Ca3(PO4)2 (trigonal) | experimental | formation enthalpy -4125 kJ/mol
Na2U2O7 (298.15 K) | experimental | formation enthalpy -3196.1 kJ/mol
BaWO4 (298 K) | experimental | formation enthalpy -1703 kJ/mol
Th2Se3 (298 K) | experimental | formation enthalpy -936 kJ/mol
ThP (relative to white phosphorus, 298 K) | experimental | formation enthalpy -361.3 kJ/mol
UOBr2 (re-analysed with reaction entropy constrained, 298.15 K) | experimental | formation enthalpy -970.7 kJ/mol
K2Cr2O7 (triclinic) | experimental | formation enthalpy -2068 kJ/mol
BeS | experimental | formation enthalpy -230 kJ/mol
KNO3 (Pnma, niter, 298.15 K) | experimental | formation enthalpy -492.7 kJ/mol
LaN (298 K) | experimental | formation enthalpy -299.4 kJ/mol
BN (hexagonal, 298 K) | experimental | formation enthalpy -252.5 kJ/mol
SrS2O6(H2O)4 (hexagonal) | experimental | formation enthalpy -2911 kJ/mol
CaCl2 | experimental | formation enthalpy -785 kJ/mol
CdS (298 K) | experimental | formation enthalpy -149.5 kJ/mol
MgO (microcrystal, 298 K) | experimental | formation enthalpy -601.6 kJ/mol
Ni3C (298 K) | experimental | formation enthalpy 38.49 kJ/mol
BaTiO3 (298 K) | experimental | formation enthalpy -1653 kJ/mol
BaSO4 (298 K) | experimental | formation enthalpy -1464.4 kJ/mol
Nd(OH)3 | experimental | formation enthalpy -1403.6 kJ/mol
Ta2O5 | experimental | formation enthalpy -2060 kJ/mol
NH4Br (Pm-3m, CsCl type, 298 K) | experimental | formation enthalpy -270.3 kJ/mol
Pr2O3 (hexagonal, 298 K) | experimental | formation enthalpy -1823.4 kJ/mol
MnF2 (tetragonal, 298 K) | experimental | formation enthalpy -847 kJ/mol
Ge3N4 (298 K) | experimental | formation enthalpy -67 kJ/mol